formula, source, density [g/cm³]
TeO2 (α (paratellurite)), measured, 6
"CaNaAlSi2O7 (P-421m, melilite)", measured, 2.912
"CaSO4 (whiskers, given as relative density)", measured, 2.96
"LiI (Eu-doped, Li-6 isotope)", measured, 4.1
MgCO3(H2O)3, measured, 1.85
"Li2O (Fm-3m, CaF2 type)", measured, 2.013
BaCrO4 (Pnma), measured, 4.598
ZrP (α), measured, 5.43
B (O-288 (orthorhombic)), measured, 2.38
"SiO2 (Cc, tridymite)", measured, 2.27
"CuCo2S4 (carrollite, mineral, specific gravity)", measured, 4.85
"Na2Si2O5 (P21/c, natrosilite (β), calculated from X-ray cell)", measured, 2.51